Experimental results

compound	diffusion prefactor D0 (measured) [cm²/s]
Al (chemical diffusion, 0.015 at.% Be, for Be, 773 to 908 K)	52
Co81Fe15Ti4 (polycrystal, for Co, 1373 to 1473 K)	0.008
PbTe (1e+17 carriers per cm³, p-type, for Sb)	0.049
Al (for Cr, 859 to 923 K)	1850